composition, source, electron mass [m_e]
"ZnSe (F-43m, zincblende)", experimental, 0.134
PbS, experimental, 0.085
AgBr (4.2 K), experimental, 0.288
"InAs (cubic, 300 K)", experimental, 0.027
"Mg2Ge (Fm-3m, CaF2 type, lowest conduction subband at X)", experimental, 0.18
"PbTe (Fm-3m, NaCl type, longitudinal, 300 K)", experimental, 0.24
"(Cd0.7Zn0.28Mn0.02)3As2 (1e+18 carriers per cm³, cyclotron mass at Fermi level, zero-field value, degenerate n-type)", experimental, 0.032
"P (black phosphorus, cyclotron mass, field perpendicular to bc plane, 10.4 meV)", experimental, 0.12
Ga0.51In0.49P (300 K), experimental, 0.088
"ZnO (P63mc, wurtzite)", experimental, 0.27
"Si (average density-of-states mass, per valley)", experimental, 0.33
Ge (heavy electrons (larger of two masses)), experimental, 1.64
HgTe (from low-temperature measurements), experimental, 0.031
"Si (Fd-3m, diamond)", experimental, 0.25
"PbTe (L conduction band edge, approximate, 300 K)", experimental, 0.26
"PbTe (4.8e+19 carriers per cm³, density-of-states, single parabolic band analysis, n-type, 300 K)", experimental, 0.32
"InSb (F-43m, zincblende, density-of-states, 300 K)", experimental, 0.015
"AlSb (F-43m, zincblende, longitudinal, 300 K)", experimental, 1.5
"TiNiSn (polycrystal, 1.3e+19 carriers per cm³, half-Heusler, density-of-states, derived from Seebeck coefficient and carrier density, minor Ti6Sn5 and Sn phases, 298 K)", experimental, 1.9
"PbS (Fm-3m, rock salt, L valley, longitudinal, 4.2 K)", experimental, 0.105
InSb (approximate value), experimental, 0.014
Hg0.788Cd0.212Te, experimental, 0.005
"PbS (Fm-3m, rock salt, transverse, 77 K)", experimental, 0.1
InAs (bulk), experimental, 0.024